As measured, SiO2 (amorphous, film, for P, 1473 K) is found to have a diffusion coefficient of 2.5e-15 cm²/s.
As measured, Fe (Im-3m, α, for N, 773 K) is found to have a diffusion coefficient of 3.6e-08 cm²/s.
As measured, Cr2O3 (approximate literature value, for H, 293 K) is found to have a diffusion coefficient of 8e-18 cm²/s.
Cu (for Cu, 1093 K) was studied experimentally, and its diffusion coefficient equals 1e-10 cm²/s.
W (for U, 2000 K) was studied experimentally, and its diffusion coefficient equals 1.3e-11 cm²/s.
Al43Ni8.5Fe48.5 (bcc, ternary interdiffusion, main coefficient, Fe as solvent, solvent-fixed frame, for Al, 1277 K) was studied experimentally, and its diffusion coefficient equals 1.64e-10 cm²/s.
Fe (Fm-3m, γ (fcc), <1.9 wt% Si, for Si, 1479 K) was studied experimentally, and its diffusion coefficient equals 4e-10 cm²/s.
As measured, Ag (for Ag, 773 K) is found to have a diffusion coefficient of 1e-13 cm²/s.
Cu2O (in equilibrium with 0.1 Torr oxygen, for Cu, 1273 K) was studied experimentally, and its diffusion coefficient equals 3.2e-08 cm²/s.
As measured, Al (lattice diffusion, for Cu, 528 K) is found to have a diffusion coefficient of 2.7e-14 cm²/s.
As measured, GaN (Mg+N implanted, gyrotron anneal only, 100 nm below Matano plane, for Mg, 1773 K) is found to have a diffusion coefficient of 2.5e-12 cm²/s.
As measured, Zr (α, for Zn, 1099 K) is found to have a diffusion coefficient of 2.8e-11 cm²/s.
As measured, Fe (Fm-3m, austenite, chemical diffusion at 1.0 wt% C, for C, 1273 K) is found to have a diffusion coefficient of 4.43e-07 cm²/s.
As measured, Fe (α, dilute solid solution, for N, 1073 K) is found to have a diffusion coefficient of 1.3e-06 cm²/s.
As measured, Pb (for Au, 473 K) is found to have a diffusion coefficient of 8.6e-08 cm²/s.
Si (for Cu, 1173 K) was studied experimentally, and its diffusion coefficient equals 5e-05 cm²/s.
Si (for O, 1273 K) was studied experimentally, and its diffusion coefficient equals 1.4e-11 cm²/s.
As measured, CoO (self-diffusion, Co-deficient, O2 pressure 40.54 hPa, for Co, 1273 K) is found to have a diffusion coefficient of 9.8e-10 cm²/s.
Si (nitrogen ambient anneal, dislocated silicon, for C, 1073 K) was studied experimentally, and its diffusion coefficient equals 1.4e-15 cm²/s.
Fe (α, for C, 973 K) was studied experimentally, and its diffusion coefficient equals 6.1e-07 cm²/s.
As measured, LiAl (β, chemical diffusion coefficient, for Li, 297 K) is found to have a diffusion coefficient of 7e-09 cm²/s.
As measured, YBa2Cu3O7 (undoped, silver-free, for O, 873 K) is found to have a diffusion coefficient of 5.2e-06 cm²/s.
Si (self-diffusion, 30Si tracer, intrinsic, inert Ar anneal, for Si, 1273 K) was studied experimentally, and its diffusion coefficient equals 6.88e-17 cm²/s.
As measured, Ni92.7Si4.5B2.8 (amorphous, apparent, charging current 1.25 mA/cm2, for H, 298 K) is found to have a diffusion coefficient of 7e-11 cm²/s.
As measured, Pd0.735Au0.265 (foil prehistory unknown, for H, 310 K) is found to have a diffusion coefficient of 1.7e-07 cm²/s.
As measured, FeS (self-diffusion, at 1013.25 hPa sulphur vapour, for Fe, 1073 K) is found to have a diffusion coefficient of 1.3e-07 cm²/s.
SiO2 (for O, 1273 K) was studied experimentally, and its diffusion coefficient equals 1.3e-18 cm²/s.
Fe (Fm-3m, γ, fully dense, for Fe, 1573 K) was studied experimentally, and its diffusion coefficient equals 3.2e-10 cm²/s.
As measured, Ce0.7Gd0.3O1.85 (for O, 842 K) is found to have a diffusion coefficient of 3.5e-09 cm²/s.
Cu (Fm-3m, fcc, for Cu, 1233 K) was studied experimentally, and its diffusion coefficient equals 9.1e-10 cm²/s.
Ti (zero magnetic field, for Ni, 1179.3 K) was studied experimentally, and its diffusion coefficient equals 3.91e-08 cm²/s.
Cu2O (tracer self-diffusion, oxygen pressure 0.01 cm Hg, for Cu, 1073 K) was studied experimentally, and its diffusion coefficient equals 1.9e-09 cm²/s.